Reported measurements

| formula | bond length [Å], measured |
|---|---|
| Pd17Se15 (Pm-3m, shortest of several Pd-Se distances, for Pd-Se) | 2.4 |
| NbOI2 (within metal-metal bonded pair, for Nb-Nb) | 3.2 |
| MoS2 (P63/mmc, 2H, for Mo-S) | 2.4 |
| CdS (P63mc, wurtzite, for Cd-S) | 2.5 |
| Bi1.8Ce0.2Mo3O12 (powder, ordered defect scheelite, Mo(3)-O(6) weak bond, longest of five, for Mo-O) | 2.3 |
| HCrO2 (O...O distance across hydrogen bond, for O-O) | 2.5 |
| ThCl4 (I41/amd, β, for Th-Cl) | 2.7 |
| Mg2SiO4 (olivine, typical Mg-O distance, for Mg-O) | 2.1 |